With a band gap of about 1.83 eV, Rb2Ag2GeSe4 is a semiconductor. How wide is the band gap in tin(IV) selenide (SnSe2)? It's about 1.0 eV.